Laboratory data

composition	bulk modulus (experimental) [GPa]
Mg0.87Fe0.13SiO3 (Pnma, bridgmanite, isothermal)	243.8
Ag0.9693Mg0.0307 (from (C11+2C12)/3)	99.8
Si (isothermal)	96.1
BaF2 (Fm-3m, fluorite, low-temperature limit)	62.6
W (isothermal)	300.1
MgO (adiabatic, 298 K)	164
RbI (Fm-3m, NaCl type, mean cation polyhedral modulus, equals crystal's by symmetry)	11.1
Ge (from single-crystal stiffnesses, 298 K)	75.2
Li (isothermal, 298 K)	11.98
Zr2.86(N0.88O0.12)4 (I-43d, polycrystal, cubic, Th3P4 type, third-order Birch-Murnaghan fit to 45 GPa, 298 K)	219
Al2O3 (ceramic, 99.5% Al2O3, 298 K)	228
Mg1.75SiH0.5O4 (wadsleyite, isothermal, K' fixed at 4, hydrous)	153
Bi (measurement temperature between 1 and 300 K)	31.5
Nb (Im-3m, polycrystal, bcc, 298 K)	170.3
Na0.95Ba0.05Nb0.95Ti0.05O3 (powder, isothermal, Birch-Murnaghan fit)	164.5
PbO2	170